The forbidden gap is 0 eV for LaCu2Si2 and 0 eV for Ir3La7.